Measured properties

## GaN (P63mc, film, 2.3e+17 carriers per cm³, wurtzite, n-type, 3 um epilayer on c-axis sapphire, GaN buffer, Hall, 300 K)
Experimental results
electron mobility: 379 cm²/(V s)

## Si (approximate value)
Experimental results
electron mobility: 1400 cm²/(V s)

## Cd0.22Hg0.78Te (film, 1.2e+13 carriers per cm³, n-type as-grown MBE layer, high-mobility electrons, Hall, 77 K)
Experimental results
electron mobility: 129000 cm²/(V s)

## ZnO (film, 1.4e+20 carriers per cm³, n-type, P-implanted, annealed at 750 C, Hall, 298 K)
Experimental results
electron mobility: 12.44 cm²/(V s)

## GaAs (2e+18 carriers per cm³, usual mobility at doping level 2e18 cm-3)
Experimental results
electron mobility: 2200 cm²/(V s)

## HgI2 (tetragonal, 300 K)
Experimental results
electron mobility: 100 cm²/(V s)

## SiC (R3m, 15R, n-type, nitrogen concentration about 6e16 cm-3, in the basal plane, Hall, 300 K)
Experimental results
electron mobility: 500 cm²/(V s)

## TiO2 (n-type, slightly oxygen-deficient, 298 K)
Experimental results
electron mobility: 0.1 cm²/(V s)